Laboratory data

| composition | Young's modulus [GPa], experimental |
|---|---|
| BaTiO3 (ceramic, poled piezoelectric ceramic) | 110 |
| Al (bulk material) | 63 |
| Al (polycrystal, EC grade, wrought, annealed, 298 K) | 69 |
| Bi (rhombohedral) | 32 |
| Al2O3 (ceramic, technical ceramic, density 3.85 g/cm3, 293 K) | 370 |
| MgAl2O4 (spinel, derived from single-crystal elastic compliances, along [111]) | 364 |
| Si3N4 (whisker) | 385 |
| Cu0.7Zn0.3 (brass, 70% Cu 30% Zn, 298 K) | 105 |
| W (1273 K) | 325 |
| Cu60Hf25Ti15 (amorphous, metallic glass) | 124 |
| ZnO (298 K) | 111 |
| Si3N4 | 380 |